composition & method & Debye temperature [K] \\
\hline
Ge (diamond, 0 K) & experiment & 378 \\
PbTe (Fm-3m, rock salt, elastic) & experiment & 164 \\
LaVO3 & experiment & 235 \\
CdTe (from elastic constants, elastic) & experiment & 162.7 \\
Zr (from low-temperature specific heat, critically selected value, calorimetric) & experiment & 290 \\
Kr (solid, from low-temperature heat capacity, calorimetric) & experiment & 72 \\
C (diamond, fit at T near theta/2, calorimetric) & experiment & 2050 \\
Cu (calorimetric) & experiment & 345.1 \\
NaI (Fm-3m, rock salt, from Hill average velocities, elastic, 298 K) & experiment & 156.5 \\
Ca (0 K) & experiment & 234 \\
Na (high-temperature value, T > theta/5, calorimetric) & experiment & 160 \\
TaC (Fm-3m, NaCl type, calorimetric) & experiment & 616 \\
Pd (calorimetric) & experiment & 270 \\
TlV6S8 (P63, polycrystal, Nb3Te4 type, approximate, from narrow normal-state fit range, calorimetric) & experiment & 90 \\
GaSb (F-43m, zincblende, calorimetric, 200 K) & experiment & 274 \\
Al2O3 (elastic, 800 K) & experiment & 1001 \\